Experimental results

Measurements on NaBr (Fm-3m, NaCl structure) yield a band gap of 7.5 eV.
By experiment, one obtains for Ag2CO3 a band gap of 2.17 eV.
Measurements on TiO2 (P42/mnm, rutile, stated as direct, 298 K) yield a band gap of 3.06 eV.
Measurements on AlSb (thermal gap from conductivity versus temperature, p-type sample, intrinsic conductivity slope) yield a band gap of 1.65 eV.
By experiment, one obtains for P (polycrystal, black, apparent gap, p-type, pressure-derived, 298 K) a band gap of 0.35 eV.
Measurements on PbS (Fm-3m, rock-salt, direct, thermal gap, 300 K) yield a band gap of 0.38 eV.
Measurements on Se (trigonal, at low temperature) yield a band gap of 1.85 eV.
Measurements on AlAs (300 K) yield a band gap of 2.15 eV.
By experiment, one obtains for LiF (Fm-3m, NaCl structure) a band gap of 14.2 eV.
By experiment, one obtains for CuIn0.82Ga0.18Se2 (listed with 7.7 K photoluminescence data) a band gap of 1.14 eV.
Measurements on CsCl (Pm-3m, CsCl type, mostly low-temperature values) yield a band gap of 8.3 eV.
By experiment, one obtains for HfO2 (film, approximate, HfO2-based ferroelectric film) a band gap of 5.7 eV.